Measured properties

compound, source, Néel temperature [K]
K2MnF4, lab-measured, 42.3
"MnF2 (P42/mnm, rutile)", lab-measured, 67.5
EuTiO3 (perovskite), lab-measured, 6
Cr0.88Fe0.12Sb2, lab-measured, 210
CoCs3Cl5, lab-measured, 0.52
"RbFeF3 (perovskite, becomes ferrimagnetic below 87 K)", lab-measured, 103
UN (cubic), lab-measured, 53
Cr0.99Rh0.01, lab-measured, 548